Laboratory data

composition & method & formation enthalpy [kJ/mol] \\
\hline
Fe2O3 (α, 298 K) & experiment & -823.4 \\
Cr2(SO4)3 (298 K) & experiment & -3025 \\
Ag3Sn (298 K) & experiment & -16.8 \\
Na2SiO3(H2O)8 (298 K) & experiment & -3911 \\
Co0.72Se (recalculated from 700 K with estimated heat capacity, 298.15 K) & experiment & -53.8 \\
NiAl & experiment & -121 \\
CsBr (298 K) & experiment & -394.6 \\
H3BO3 (298 K) & experiment & -1096.9 \\